Measured properties

compound & method & density [g/cm³] \\
\hline
Cu2HgSnS4 (tetragonal, directly measured, not X-ray) & experiment & 5.6 \\
CuO (melaconite, specific gravity of natural mineral) & experiment & 6.5 \\
CrI2 & experiment & 5.2 \\
MgO (Fm-3m, periclase, from cell volume) & experiment & 3.6 \\
Na0.62WO3 (cubic, X-ray density) & experiment & 7.2 \\
NaIO4 (I41/a, H0_4, tetragonal) & experiment & 4.2 \\
FeCr2S4 (daubreelite, 298 K) & experiment & 3.9 \\
FeCO3 (siderite) & experiment & 3.9 \\
MnO2 (tetragonal, 298 K) & experiment & 5.1 \\
PbMnTeO6 (kuranakhite) & experiment & 6.7 \\
Co (wrought, probably hexagonal, highest observed) & experiment & 8.9 \\
Ag3AuTe2 (I4132, petzite, X-ray density, 298 K) & experiment & 9.2 \\
Tl3VS4 (cubic, 298 K) & experiment & 6.2 \\
PbS (galena, printed as specific gravity) & experiment & 7.6 \\
Dy5Al14Si (R-3m, powder, BaPb3 type) & experiment & 5.3 \\
Mg6Fe(CO3)(OH)13(H2O)4 (P63/mmc, brugnatellite, calculated from X-ray cell) & experiment & 2.2 \\
Pu (P21/m, α, monoclinic, 293 K) & experiment & 20 \\
Pu (δ′, tetragonal, 733 K) & experiment & 16 \\
PtS (P42/mmc, cooperite, from unit cell) & experiment & 10 \\
Zr2Be17 (given as specific gravity) & experiment & 3.1 \\
SiC (F-43m, β, cubic, theoretical density) & experiment & 3.2 \\
CeAl3(AsO4)2(OH)6 (R-3m, arsenoflorencite-(Ce), from X-ray cell; natural sample, some La and Nd on Ce site) & experiment & 4.1 \\
Ti (99.9% Ti) & experiment & 4.5 \\
Al23O27N5 (ALON) & experiment & 3.7 \\
HoH2 (Fm-3m, fluorite) & experiment & 8 \\
Mg2SiO4 (Imma, wadsleyite, X-ray density) & experiment & 3.5 \\
Ti5Si3 (hexagonal) & experiment & 4.3 \\
Ag10Si3S11 (triclinic, calculated from X-ray cell) & experiment & 5.2 \\
Yb2Zr2O7 (ceramic, fluorite, theoretical density) & experiment & 7.7 \\
FeS2 (Pnnm, marcasite, 298 K) & experiment & 4.9 \\
Al3Fe & experiment & 3.9 \\
Cu2SiTe3 (300 K) & experiment & 5.7 \\